When Fe0.9235Si0.0765 (4 wt% Si) is measured, the resistivity is 60 μΩ cm.
Researchers measured Tl (conductivity, pure, 195 K) and found that its resistivity is 12 μΩ cm.
When Sn (I41/amd, white tin, along c, 273 K) is measured, the resistivity is 13 μΩ cm.
Researchers measured UAl2 (300 K) and found that its resistivity is 190 μΩ cm.
When W0.74Re0.26 (polycrystal, 0.5 mm wire, 1773 K) is measured, the resistivity is 71 μΩ cm.
When Sr (400 K) is measured, the resistivity is 18 μΩ cm.
Researchers measured Ni0.777Fe0.223 (γ, 78.5 wt% Ni permalloy) and found that its resistivity is 16 μΩ cm.
When Nb (293 K) is measured, the resistivity is 15 μΩ cm.
Researchers measured Fe79B16Si5 (amorphous) and found that its resistivity is 125 μΩ cm.
When TiSi2 (orthorhombic) is measured, the resistivity is 17 μΩ cm.
When YB6 (293 K) is measured, the resistivity is 40 μΩ cm.
When Fe5Co70Si15B10 (amorphous) is measured, the resistivity is 130 μΩ cm.
Researchers measured Ca65Al35 (amorphous) and found that its resistivity is 400 μΩ cm.
When Li (298 K) is measured, the resistivity is 9.3 μΩ cm.
When Ni0.8141Fe0.1275Nb0.0584 is measured, the resistivity is 75 μΩ cm.
Researchers measured Al (film, 813 nm magnetron-sputtered film, annealed at 450 C for 15 min in N2, 298 K) and found that its resistivity is 2.7 μΩ cm.
When Ag (electrical conductivity, high purity, 293 K) is measured, the resistivity is 1.6 μΩ cm.
When TiSi2 (Cmcm, film, C49, metastable phase, approximate) is measured, the resistivity is 60 μΩ cm.
When ZrC (conductivity, 298 K) is measured, the resistivity is 63 μΩ cm.
Researchers measured Be (P63/mmc, polycrystal, hcp α, 99.9% pure, 100 K) and found that its resistivity is 0.13 μΩ cm.
Researchers measured Fe0.229Ni0.771 (nominal 78 wt% Ni, annealed) and found that its resistivity is 16 μΩ cm.
Researchers measured Ta (polycrystal, 99.9% pure wire, vacuum annealed at 1000 C, 293 K) and found that its resistivity is 13 μΩ cm.
When Ti (ideal, residual resistivity subtracted, 250 K) is measured, the resistivity is 35 μΩ cm.
When WC (α, hexagonal, 293 K) is measured, the resistivity is 20 μΩ cm.
Researchers measured Al (conductivity, conductor-grade wire, 293 K) and found that its resistivity is 2.8 μΩ cm.
Researchers measured Nb (293 K) and found that its resistivity is 14 μΩ cm.
When Al (approximate conductivity, 293 K) is measured, the resistivity is 2.9 μΩ cm.
When Ir (fcc) is measured, the resistivity is 4.7 μΩ cm.
When KC24 (stage 2, conductivity, intercalated graphite, in the basal plane) is measured, the resistivity is 5.9 μΩ cm.
When Fe (approximate, paramagnetic state, 1300 K) is measured, the resistivity is 110 μΩ cm.
Researchers measured Au (99.9% pure, 467.5 K) and found that its resistivity is 3.8 μΩ cm.
Researchers measured CuRh2S4 (Fd-3m, spinel, 298 K) and found that its resistivity is 1580 μΩ cm.